Laboratory data

Researchers measured Fe5Se8 (triclinic, CVD-grown two-dimensional, Fe self-intercalated) and found that its magnetic order is ferromagnetic.
Researchers measured Fe3GeTe2 (monolayer, itinerant) and found that its magnetic order is ferromagnetic.
When Yb2Fe14B is measured, the magnetic order is ferrimagnetic.
Researchers measured USTe (Pnma, PbCl2 type) and found that its magnetic order is ferromagnetic.